Laboratory data

When U (Im-3m, gamma (bcc), for U) is measured, the activation energy of diffusion is 26.5 kcal/mol.

When Ti (polycrystal, β, second of two Arrhenius terms, for Co, 1173 to 1873 K) is measured, the activation energy of diffusion is 52.5 kcal/mol.

Researchers measured Cu0.533Zn0.467 (polycrystal, β, ordered, curved Arrhenius plot, value near 300 C, for Zn, 573 K) and found that its activation energy of diffusion is 32 kcal/mol.

Researchers measured SiO2 (amorphous, fused silica, Ilmenau silica glass, homogeneous region, under gamma irradiation, for Na, 1073 to 1373 K) and found that its activation energy of diffusion is 17.65 kcal/mol.

When Pb (for Ag, 393 to 593 K) is measured, the activation energy of diffusion is 14.44 kcal/mol.

When Na2Ca2Si3O9 (polycrystal, devitrified glass, possible residual glass, for Na, 773 to 1173 K) is measured, the activation energy of diffusion is 29.9 kcal/mol.

When H2O (ice, self-diffusion, for H2O) is measured, the activation energy of diffusion is 14 kcal/mol.

Researchers measured Si (for O) and found that its activation energy of diffusion is 58.5 kcal/mol.

Researchers measured Sn (for Hg, along [110], 448 to 505 K) and found that its activation energy of diffusion is 26.8 kcal/mol.

When Fe (Fm-3m, polycrystal, γ, for S, 1473 to 1623 K) is measured, the activation energy of diffusion is 48.4 kcal/mol.

When Zr (Im-3m, β, bcc, for Zr) is measured, the activation energy of diffusion is 38 kcal/mol.

Researchers measured Fe (Fm-3m, γ, fcc, for Fe, 1273 to 1573 K) and found that its activation energy of diffusion is 67 kcal/mol.